Values from experiment

When In (heat of sublimation at 25 C, 298 K) is measured, the cohesive energy is 57 kcal/mol. Researchers measured Al (heat of atomisation at 298 K, 298 K) and found that its cohesive energy is 78.7 kcal/mol. Researchers measured Mg (heat of atomization at 298 K, 298 K) and found that its cohesive energy is 35.6 kcal/mol. When NaF is measured, the cohesive energy is 181.9 kcal/mol. Researchers measured Ti (P63/mmc, α, A3, heat of sublimation at 298 K, 298 K) and found that its cohesive energy is 112.3 kcal/mol. Researchers measured Ir (heat of formation of gaseous atoms) and found that its cohesive energy is 160 kcal/mol. When K is measured, the cohesive energy is 19.8 kcal/mol. Researchers measured Re (heat of sublimation at 298 K, from vapour pressures, 298 K) and found that its cohesive energy is 186.1 kcal/mol. When Pd (Fm-3m, fcc, latent heat of sublimation) is measured, the cohesive energy is 91 kcal/mol. Researchers measured Cs (sublimation energy of the metal) and found that its cohesive energy is 18.8 kcal/mol. Researchers measured Y (sublimation enthalpy at 0 K, 0 K) and found that its cohesive energy is 99 kcal/mol. When Ge (sublimation enthalpy at 298 K, 298 K) is measured, the cohesive energy is 91.7 kcal/mol.